Experimental results

composition, source, piezoelectric coefficient d33 [pC/N]
"BaTiO3 (P4mm, tetragonal)", experimental, 86
CaBi3.75Nd0.25Ti4O15, experimental, 12
(Na0.5Bi0.5)0.92Ba0.08TiO3, experimental, 125
"K0.5Na0.5NbO3 (ceramic, 298 K)", experimental, 80